Experimental results

## MoSi2
Measured results
Vickers hardness: 1200 kgf/mm²

## Mo2C (microhardness, 50 g load)
Measured results
Vickers hardness: 1500 kgf/mm²

## Pb5Sb8S17 (C2/c, plagionite, 100 g load)
Measured results
Vickers hardness: 150 kgf/mm²

## Pt0.747Ir0.253 (polycrystal, annealed, typical value, composition converted from wt%)
Measured results
Vickers hardness: 220 kgf/mm²